As measured, Ga0.1Al0.9PO4 is found to have an elastic constant C66 of 33 GPa.
As measured, La3Ga5.5Nb0.5O14 (langasite type) is found to have an elastic constant C66 of 41 GPa.
NaCl (Fm-3m, NaCl type) was studied experimentally, and its elastic constant C66 equals 13 GPa.